- LiNbO3 (R3c, at 420 nm, congruent composition, in the basal plane): refractive index (measured) 2.4144
- Y3Al5O12 (Ia-3d, at 1000 nm, garnet): refractive index (measured) 1.8197
- Ca2B5O8(OH)2Cl (at 589 nm, parahilgardite, least principal value): refractive index (measured) 1.63
- Al2O3 (R-3c, at 700 nm, corundum, grown by heat exchanger method, along c): refractive index (measured) 1.7573
- Fe2O3 (R-3c, at 589 nm, hematite, greatest principal value): refractive index (measured) 3.22
- B2O3 (at 589 nm, B2O3-I (trigonal), along c): refractive index (measured) 1.632
- Si (at 30300 nm): refractive index (measured) 3.42
- Mg7Si8O22(OH)2 (at 589 nm, anthophyllite, greatest principal value): refractive index (measured) 1.597
- Ba0.25Sr0.75Nb2O6 (in the basal plane): refractive index (measured) 2.311
- SiC (at 589 nm, moissanite, hexagonal, greatest principal value): refractive index (measured) 2.69
- GaP (film, at 700 nm, evaporated layer): refractive index (measured) 3.24
- Nb2O5 (film, at 632.8 nm, sputtered): refractive index (measured) 2.297
- CsI (approximate, over main infrared transmission range): refractive index (measured) 1.7
- NH4H2AsO4 (at 589 nm, in the basal plane): refractive index (measured) 1.5777
- RbCl (wavelength region 1-8 um, derived from dielectric constant): refractive index (measured) 1.48
- Fe3O4 (at 589 nm, magnetite, cubic): refractive index (measured) 2.42
- Be3Al2Si6O18 (at 589 nm, beryl, natural emerald, Gachala, Colombia, along c): refractive index (measured) 1.57
- Sr2B11O16(OH)5(H2O) (at 589 nm, veatchite-A, least principal value): refractive index (measured) 1.549
- AlN (at 413.3 nm): refractive index (measured) 2.15
- Mn2SiO4 (Pnma, at 589 nm, tephroite, least principal value): refractive index (measured) 1.772
- (NH4)3HP2O7(H2O)1 (P-1, at 589 nm, triclinic, middle principal value): refractive index (measured) 1.509
- SiO2 (amorphous, at 404.656 nm, glass): refractive index (measured) 1.4696
- Ba2NaNb5O15 (at 1064 nm, principal axis y = a, middle principal value): refractive index (measured) 2.2567
- NaBH4 (at 589 nm, 298 K): refractive index (measured) 1.542
- Y2O3 (at 650 nm, 298 K): refractive index (measured) 1.92
- LiNb0.08Ta0.92O3 (at 632.8 nm, along c, 293 K): refractive index (measured) 2.1853
- NdAl3(BO3)4 (R32, huntite, along c): refractive index (measured) 1.72
- Ca5(SiO4)2(CO3) (at 589 nm, spurrite, greatest principal value): refractive index (measured) 1.68
- AlPO4 (at 589 nm, berlinite, along c): refractive index (measured) 1.529
- RbCr(SO4)2(H2O)12 (at 589 nm): refractive index (measured) 1.4815
- AlAs (at 1600 nm): refractive index (measured) 2.9
- NaCa4Si8O20F(H2O)8 (at 589 nm, natroapophyllite): refractive index (measured) 1.538